Experimental results

Researchers measured Cr0.090Ni0.367Co0.543 (austenitic (fcc), ternary interdiffusion, diagonal coefficient, solvent as dependent component, for Ni, 1573 K) and found that its diffusion coefficient is 6.6e-10 cm²/s.
When CaAl2Si7O18(H2O)6 (heulandite, for H2O, 298 K) is measured, the diffusion coefficient is 2.1e-08 cm²/s.
When GaAs (F-43m, zincblende, diffusion through SiO2 films, for Te, 1373 K) is measured, the diffusion coefficient is 2e-12 cm²/s.
Researchers measured Co0.8Ga0.1333O (polycrystal, tracer diffusion, 90-95% dense, for Co, 1783 K) and found that its diffusion coefficient is 3.19e-07 cm²/s.
Researchers measured Fe (Im-3m, α, zone-refined iron, for H, 298 K) and found that its diffusion coefficient is 6.05e-05 cm²/s.
When Fe (ferrite, ferromagnetic state, for Si, 923 K) is measured, the diffusion coefficient is 1.29e-13 cm²/s.
When Ag2S (self-diffusion, in contact with liquid sulphur, for Ag, 473 K) is measured, the diffusion coefficient is 5e-05 cm²/s.
Researchers measured SiO2 (amorphous, film, low B2O3 vapour pressure, for B, 1473 K) and found that its diffusion coefficient is 3.2e-16 cm²/s.